Values from experiment

Experiments find that MnSO4(H2O) (kieserite type) has a unit cell of a = 7.124 Å.

Experiment gives USb (Fm-3m, NaCl type) a unit cell of a = 6.191 Å.

Experiments find that CdYb2S4 (Fd-3m, spinel) has a unit cell of a = 11.055 Å.

Experiment gives Pd3SbTe4 (borovskite) a unit cell of a = 5.794 Å.

Experiment gives La0.5Ca0.5Mn0.5Fe0.5O3 (powder, orthorhombic perovskite) a unit cell of a = 5.44 Å, b = 7.68 Å, c = 5.44 Å.

Experiments find that Fe(PO3)3 (C form) has a unit cell of a = 10.633 Å, b = 19.108 Å, c = 9.437 Å.

Experiments find that HoN (Fm-3m, NaCl type) has a unit cell of a = 4.875 Å.

Experiments find that YB12 (Fm-3m, UB12 type) has a unit cell of a = 7.506 Å.

Experiment gives Al4GePd5 (P213, FeSi type) a unit cell of a = 4.869 Å.

Experiment gives TiN (fcc metal lattice, 298 K) a unit cell of a = 4.239 Å.

Experiment gives Dy(OH)2Cl (1s monoclinic) a unit cell of c = 6.63 Å.

Experiment gives Yb6Cl13 (cell setting with gamma as monoclinic angle) a unit cell of a = 6.958 Å, b = 40.98 Å, c = 6.539 Å.

Experiments find that Cu2GeS3 (low-temperature, 298 K) has a unit cell of a = 5.327 Å, c = 5.215 Å.

Experiments find that Li0.56WO3 (Pm-3m, cubic perovskite) has a unit cell of a = 3.722 Å.

Experiments find that Ge30.1P15.9Te7.4 (Pm-3n, type-I clathrate) has a unit cell of a = 10.338 Å.

Experiment gives NiO (Fm-3m, rock-salt, bulk, approximate, cubic paramagnetic phase above Neel temperature) a unit cell of a = 4.177 Å.

Experiment gives NiZn (P4/mmm, L10) a unit cell of a = 3.9 Å, c = 3.22 Å.

Experiment gives Ni12P5 (I4/m, Ni12P5 type, LT, annealed at 850 °C, in Ni-P-Sn multiphase sample) a unit cell of a = 8.647 Å.

Experiment gives Tl4SnTe3 (tetragonal) a unit cell of c = 13.052 Å.

Experiments find that K7Fe4Te8 (orthorhombic l.t. form, 100 K) has a unit cell of b = 8.668 Å, c = 17.155 Å.

Experiment gives AuSc (Pm-3m, CsCl type, 298 K) a unit cell of a = 3.37 Å.

Experiments find that SmOs4B4 (P42/n, NdCo4B4 type) has a unit cell of a = 7.526 Å, c = 4.009 Å.

Experiments find that NdRhO3 (orthorhombic) has a unit cell of a = 5.378 Å, b = 5.755 Å, c = 7.774 Å.

Experiments find that Ag3Fe(CN)6 (face-centred cubic) has a unit cell of a = 10.29 Å.

Experiments find that (SbS)1.195NbS2 (powder, misfit layer, monolayer (Q,H), Q (SbS) subcell of misfit structure) has a unit cell of a = 5.56 Å, b = 5.693 Å, c = 22.834 Å.

Experiment gives NH4SH (tetragonal) a unit cell of a = 6.023 Å, c = 4.018 Å.

Experiment gives Ce3Rh4Sn13 (La3Rh4Sn13 type) a unit cell of a = 9.708 Å.

Experiment gives Np (β, tetragonal) a unit cell of a = 4.897 Å, c = 3.388 Å.

Experiments find that KHS3O10 (orthorhombic) has a unit cell of a = 10.572 Å, b = 8.078 Å, c = 8.976 Å.

Experiments find that FeSi (bcc-type cubic, 300 K) has a unit cell of a = 2.773 Å.

Experiments find that Sr5(PO4)3OH (apatite) has a unit cell of a = 9.745 Å, c = 7.265 Å.

Experiments find that HoPdIn (P-62m, Fe2P type) has a unit cell of a = 7.629 Å, c = 3.788 Å.